Experimental results

## Nb5Si3
Experimental results
Young's modulus: 330 GPa

## SiO2 (amorphous, film, low-density e-beam evaporated film, well below bulk silica)
Experimental results
Young's modulus: 13.3 GPa